{"formula": "ZnS (at 650 nm, cubic (-43m), r41, unclamped)", "source": "measured", "Pockels coefficient [pm/V]": 2.1}
{"formula": "LiNbO3 (at 633 nm, r51, clamped, modulation 1 MHz to 1 THz)", "source": "measured", "Pockels coefficient [pm/V]": 28}
{"formula": "LiTaO3 (at 633 nm, r22, clamped (high frequency))", "source": "measured", "Pockels coefficient [pm/V]": 1}
{"formula": "LiNbO3 (at 632.8 nm, r42, clamped, 298 K)", "source": "measured", "Pockels coefficient [pm/V]": 28}
{"formula": "KNbO3 (r33, 0.06% Fe-doped)", "source": "measured", "Pockels coefficient [pm/V]": 64}
{"formula": "CuCl (at 10600 nm, cubic -43m, r41, unclamped (low frequency))", "source": "measured", "Pockels coefficient [pm/V]": 3.2}
{"formula": "LiNbO3 (at 600 nm, r33)", "source": "measured", "Pockels coefficient [pm/V]": 31}
{"formula": "LiTaO3 (r13, 298 K)", "source": "measured", "Pockels coefficient [pm/V]": 7.5}